Ca6(H2O)6Mn9O6(PO4)9(H2O)3 (robertsite) | experimental | monoclinic angle β 96 °
Ca2MnAl2(SiO4)(Si2O7)O(OH) (piemontite) | experimental | monoclinic angle β 115 °